[experimental] NaAl(SO4)2(H2O)12 (cubic): melting point = 61 °C
[experimental] GeS2 (orthorhombic): melting point = 840 °C